In the laboratory, Sb (amorphous) shows a density of 5.3 g/cm³.
In the laboratory, CaLiAl2(AlBeSi2)O10(OH)2 (C2/c, bityite, 2M1 polytype, calculated from X-ray cell) shows a density of 3.14 g/cm³.
According to lab measurements, NaBeSi3O7(OH) (eudidymite) has a density of 2.6 g/cm³.
According to lab measurements, TiB has a density of 4.57 g/cm³.
According to lab measurements, Ni0.35Zn0.65Fe1.748Al0.252O4 (Fd-3m, ceramic, spinel, X-ray density) has a density of 5.29 g/cm³.
According to lab measurements, Ba(Dy0.5Nb0.5)O3 (perovskite-type) has a density of 6.922 g/cm³.
According to lab measurements, Al2(SO4)2(OH)2(H2O)9 (lapparentite, natural, minor Na and Mg) has a density of 1.892 g/cm³.
In the laboratory, TmCl3(H2O)6 shows a density of 2.617 g/cm³.
In the laboratory, KAlSi3O8 (potassium feldspar, monoclinic) shows a density of 2.56 g/cm³.
In the laboratory, Mo2Ni6P3 (orthorhombic, directly measured density) shows a density of 7.63 g/cm³.
According to lab measurements, Mg10SiBN9 (hexagonal, high-pressure phase, X-ray density) has a density of 2.84 g/cm³.
According to lab measurements, WS2 (tungstenite, calculated from X-ray cell) has a density of 7.732 g/cm³.
According to lab measurements, NH4B5O8(H2O)4 has a density of 1.567 g/cm³.
According to lab measurements, TiAl3 has a density of 3.35 g/cm³.
According to lab measurements, CaS2O6(H2O)4 (trigonal, 298 K) has a density of 2.176 g/cm³.
According to lab measurements, Mn4Mg(AsO4)2(OH)4(H2O)4 (P21/c, akrochordite, measured specific gravity) has a density of 3.194 g/cm³.
According to lab measurements, TiB2 (ceramic, commercial tile, bulk density) has a density of 4.45 g/cm³.
According to lab measurements, CoSe (hexagonal, 298 K) has a density of 7.65 g/cm³.
According to lab measurements, (NH4)2PdS11(H2O)2 (P4/mnc, X-ray density from cell) has a density of 2.1 g/cm³.
According to lab measurements, CaB3O4(OH)3(H2O) (colemanite, specific gravity, rounded) has a density of 2.5 g/cm³.
In the laboratory, Mg2Al2(CO3)4(OH)2(H2O)15 (indigirite) shows a density of 1.6 g/cm³.
In the laboratory, As (α-metallic, 299 K) shows a density of 5.778 g/cm³.
According to lab measurements, SiO2 (melanophlogite) has a density of 1.9065 g/cm³.
In the laboratory, C (graphite, given as specific gravity) shows a density of 2.25 g/cm³.
In the laboratory, Al(OH)3 (given as specific gravity) shows a density of 2.42 g/cm³.
According to lab measurements, AlP has a density of 2.41 g/cm³.
In the laboratory, Na2TiO3 shows a density of 3.19 g/cm³.
In the laboratory, Co3(PO4)2 (monoclinic) shows a density of 3.8 g/cm³.
According to lab measurements, SiTe2 has a density of 4.39 g/cm³.
According to lab measurements, HgF2(H2O)2 (Pbcn) has a density of 5.72 g/cm³.
According to lab measurements, SrO (Fm-3m, rock-salt) has a density of 5.1 g/cm³.
According to lab measurements, RbBiGeS4 (monoclinic, 153 K) has a density of 4.287 g/cm³.